Band gap
- calcium indium sulfide: 1.98 eV
- silver indium selenide: 1.23 eV